Values from experiment

Task: give the experimental result for Zn1.1Mo6S8 (Chevrel phase).
Answer: superconducting temperature 3.6 K

Q: What superconducting temperature has been measured for Ti (film, highest value, enhanced by optimised thin-film deposition)?
A: 1.3 K.

Task: give the experimental result for B2Ir3Th (P6/mmm, hP6 (CaCu5 type)).
Answer: superconducting temperature 2.09 K

Q: What superconducting temperature has been measured for Ti0.49V0.5Mo0.01 (polycrystal, β, as-cast)?
A: 6.9 K.

Task: give the experimental result for ZrRu2.
Answer: superconducting temperature 1.84 K

Task: give the experimental result for AuIn2.
Answer: superconducting temperature 0.21 K

Q: What superconducting temperature has been measured for Nb0.798Al0.202 (Pm-3n, A15)?
A: 10.2 K.

Task: give the experimental result for AgBi2.
Answer: superconducting temperature 2.78 K

Q: What superconducting temperature has been measured for B2OsSc (B2LuRu type (oP16))?
A: 1.34 K.

Q: What superconducting temperature has been measured for Ba3Ir4Ge16?
A: 6.1 K.

Task: give the experimental result for Mg0.47Tl0.53 (Pm-3m, B2, approximate composition).
Answer: superconducting temperature 2.75 K

Task: give the experimental result for Bi2Sr2Ca2Cu3O10 (film, high-Tc phase (2223), zero resistance, c-axis oriented thick film on MgO, main phase 2223 with some 2212, nominal oxygen content).
Answer: superconducting temperature 107 K